As measured, MgO (mean linear, 273 to 1273 K) is found to have a linear thermal expansion coefficient of 13.5 10⁻⁶/K.
Zr2O(PO4)2 (Cmce, β, orthorhombic, mean linear, from cell parameters, 298 to 1273 K) was studied experimentally, and its linear thermal expansion coefficient equals 1.7 10⁻⁶/K.
As measured, Ge (293 K) is found to have a linear thermal expansion coefficient of 5.95 10⁻⁶/K.
Yb0.2Cr1.8(MoO4)3 (Pbcn, orthorhombic Sc2(WO4)3 type, average linear, 523 to 1073 K) was studied experimentally, and its linear thermal expansion coefficient equals 1.134 10⁻⁶/K.
As measured, Cu0.53Ni0.47 (constantan wire alloy, 298 K) is found to have a linear thermal expansion coefficient of 15 10⁻⁶/K.
Y3Al5O12 (473 K) was studied experimentally, and its linear thermal expansion coefficient equals 5.95 10⁻⁶/K.
As measured, ZnSe (F-43m, sphalerite) is found to have a linear thermal expansion coefficient of 7.2 10⁻⁶/K.
As measured, Pt (linear term at 0 C of quadratic fit to measured length, 273 K) is found to have a linear thermal expansion coefficient of 8.868 10⁻⁶/K.
Hf (293 K) was studied experimentally, and its linear thermal expansion coefficient equals 5.58 10⁻⁶/K.
AlN (hexagonal) was studied experimentally, and its linear thermal expansion coefficient equals 4.5 10⁻⁶/K.
As measured, KMg3(Si3Al)O10F2 (fluor-phlogopite, mean above 400 °C, along a) is found to have a linear thermal expansion coefficient of 6.2 10⁻⁶/K.
As measured, SiO2 (amorphous, 298 to 1273 K) is found to have a linear thermal expansion coefficient of 0.564 10⁻⁶/K.
PbMoO4 (scheelite, along c, 298 K) was studied experimentally, and its linear thermal expansion coefficient equals 26 10⁻⁶/K.
As measured, La (normal state, 4 K) is found to have a linear thermal expansion coefficient of -0.036 10⁻⁶/K.
Tl (in the basal plane, 12 K) was studied experimentally, and its linear thermal expansion coefficient equals 2.3 10⁻⁶/K.
BaZr0.8Sm0.2O3 (perovskite, oxygen-deficient (O3-delta), dry, from lattice expansion, 873 to 1273 K) was studied experimentally, and its linear thermal expansion coefficient equals 9.2 10⁻⁶/K.
As measured, Pu (γ, 473 to 573 K) is found to have a linear thermal expansion coefficient of 36 10⁻⁶/K.
As measured, SiO2 (amorphous, film, thermally grown on Si) is found to have a linear thermal expansion coefficient of 0.5 10⁻⁶/K.
C (Fd-3m, diamond, nominal 20-1000 C mean, from bond distances, 293 to 1273 K) was studied experimentally, and its linear thermal expansion coefficient equals 3.5 10⁻⁶/K.
Pu (P21/m, α) was studied experimentally, and its linear thermal expansion coefficient equals 55 10⁻⁶/K.
YBa2Cu3O7 was studied experimentally, and its linear thermal expansion coefficient equals 13.4 10⁻⁶/K.
Y3Al5O12 (Ia-3d, garnet, doped with 1 at.% Nd) was studied experimentally, and its linear thermal expansion coefficient equals 8.2 10⁻⁶/K.
As measured, LiNbO3 (crystal y direction, linear term, in the basal plane) is found to have a linear thermal expansion coefficient of 15.4 10⁻⁶/K.
As measured, VC0.49 (hexagonal, 298 to 1273 K) is found to have a linear thermal expansion coefficient of 5.44 10⁻⁶/K.
Cu (commercially pure copper, 293 to 373 K) was studied experimentally, and its linear thermal expansion coefficient equals 17.2 10⁻⁶/K.
As measured, LiNbO3 (linear term of quadratic expansion, along a) is found to have a linear thermal expansion coefficient of 15 10⁻⁶/K.
LiF (Fm-3m, NaCl type) was studied experimentally, and its linear thermal expansion coefficient equals 32 10⁻⁶/K.
CsCl (Pm-3m, CsCl structure, 300 K) was studied experimentally, and its linear thermal expansion coefficient equals 47 10⁻⁶/K.
As measured, Fe (polycrystal, annealed) is found to have a linear thermal expansion coefficient of 11.8 10⁻⁶/K.
V (1073 K) was studied experimentally, and its linear thermal expansion coefficient equals 11 10⁻⁶/K.
As measured, Sn (β, along c, 298 K) is found to have a linear thermal expansion coefficient of 30.9 10⁻⁶/K.
Au (film, electrodeposited) was studied experimentally, and its linear thermal expansion coefficient equals 14.8 10⁻⁶/K.